According to lab measurements, Hg0.83Cd0.17Te (film, 3e+18 carriers per cm³, n-type, In-doped, Burstein-Moss shifted, infrared transmission) has an optical gap of 0.3 eV. According to lab measurements, CdTe (F-43m, film, zincblende, direct allowed, flash evaporated, substrate at 250 C, Tauc plot) has an optical gap of 1.5 eV. In the laboratory, Zn0.98Cr0.01Co0.01O (film, direct, nominal doping 1% Cr, 1% Co, Tauc plot) shows an optical gap of 3.2 eV. In the laboratory, Hg0.806Cd0.194Te (n-type, effective donors 2.2e16 cm-3, infrared transmission, 300 K) shows an optical gap of 0.2 eV. In the laboratory, YCuOSe (polycrystal, bulk) shows an optical gap of 2.6 eV. According to lab measurements, Bi2(Te0.92Se0.08)3 (film, 7.3e+19 carriers per cm³, n-type, not corrected for Burstein-Moss shift, FTIR transmission, 298 K) has an optical gap of 0.2 eV. According to lab measurements, Zn0.65Mg0.35O (Fm-3m, film, rocksalt, approximate, optical transmission) has an optical gap of 4.9 eV. According to lab measurements, NH4H2PO4 (approximate one-photon absorption edge) has an optical gap of 6.8 eV. According to lab measurements, Cs3Sb2Br9 (trigonal) has an optical gap of 2.3 eV. According to lab measurements, SnSe (298 K) has an optical gap of 0.8 eV. In the laboratory, SnS (film, orthorhombic, indirect, chemical bath deposited) shows an optical gap of 1.1 eV. In the laboratory, PbSe(CdSe)0.03 (n-type, Sb-doped, nominal PbSe-3%CdSe, FTIR absorption, 673 K) shows an optical gap of 0.4 eV. In the laboratory, In2O3 (film, direct allowed, 74.3 nm thick, O2 pressure 3E-5 mbar, annealed at 300 C, Tauc plot) shows an optical gap of 3.6 eV. In the laboratory, Bi2Te2.64Se0.36 (film, 3.3e+19 carriers per cm³, n-type, absorption edge not corrected for Burstein-Moss shift, FTIR transmission, 298 K) shows an optical gap of 0.2 eV. In the laboratory, NiO (film, sputtered at 15.3% O2, annealed in oxygen at 600 C, optical transmission) shows an optical gap of 3.9 eV. According to lab measurements, SnS2 (P-3m1, film, hexagonal, CdI2 type, direct, sulphurised at 500 °C, optical absorption) has an optical gap of 2.5 eV.